formula	bond length (experimental) [Å]
Mg2SiO4 (beta (modified spinel), mean of four bonds, tetrahedral Si site, for Si-O)	1.651
Mg(PO2Cl2)2(POCl3)2 (P-1, P(4)-Cl(9), PO2Cl2 group, for P-Cl)	2.01